Measurements on Cu3AsS4 (enargite) yield a unit cell of a = 6.41 Å, b = 7.42 Å, c = 6.15 Å.